Q: What Young's modulus has been measured for Sb?
A: 77.8 GPa.